Laboratory data

## Nb3Ge (film, reduced-Tc specimen, sputtered or CVD)
Experimental results
superconducting temperature: 19 K